Task: give the experimental result for BaF2 (frankdicksonite, 298 K).
Answer: elastic constant C11 90.7 GPa

Task: give the experimental result for Ca3Cr2Si3O12 (Ia-3d, uvarovite, garnet, 298 K).
Answer: elastic constant C11 304 GPa

Task: give the experimental result for Ti0.47V0.53 (β (bcc)).
Answer: elastic constant C11 167.6 GPa

Q: What elastic constant C11 has been measured for Cu3Au (fcc, ordered)?
A: 190.7 GPa.

Task: give the experimental result for LiBr (Fm-3m, NaCl structure, adiabatic, extrapolated to 0 K, 0 K).
Answer: elastic constant C11 47.21 GPa

Task: give the experimental result for Ni (magnetic saturation field, 298 K).
Answer: elastic constant C11 249 GPa

Q: What elastic constant C11 has been measured for MgAl2O4 (spinel)?
A: 300.5 GPa.

Task: give the experimental result for CaMoO4.
Answer: elastic constant C11 143.92 GPa

Task: give the experimental result for KCl.
Answer: elastic constant C11 43 GPa

Q: What elastic constant C11 has been measured for Pb (cubic, 298 K)?
A: 47 GPa.

Q: What elastic constant C11 has been measured for SiO2 (α quartz)?
A: 86.8 GPa.

Task: give the experimental result for ZnO (hexagonal, constant E, 298 K).
Answer: elastic constant C11 209.7 GPa

Task: give the experimental result for SiO2 (quartz, average of three determinations, natural quartz, constant field, IRE 1945 axes).
Answer: elastic constant C11 86.53 GPa

Task: give the experimental result for Al.
Answer: elastic constant C11 103 GPa

Q: What elastic constant C11 has been measured for Nd3Ga5O12 (garnet, 293 K)?
A: 277.81 GPa.

Task: give the experimental result for Zn (P63/mmc, hcp (Mg type)).
Answer: elastic constant C11 165 GPa

Task: give the experimental result for CdS (P63mc, wurtzite).
Answer: elastic constant C11 84.3 GPa

Task: give the experimental result for SrO (240 K).
Answer: elastic constant C11 168.2 GPa

Task: give the experimental result for Na (low reliability, 299 K).
Answer: elastic constant C11 7.39 GPa

Task: give the experimental result for BaSO4 (baryte).
Answer: elastic constant C11 89 GPa

Task: give the experimental result for Al2O3 (R-3c, sapphire).
Answer: elastic constant C11 497.6 GPa

Task: give the experimental result for Th (300 K).
Answer: elastic constant C11 75.3 GPa

Task: give the experimental result for Al2La.
Answer: elastic constant C11 144 GPa

Q: What elastic constant C11 has been measured for CsBr (300 K)?
A: 30 GPa.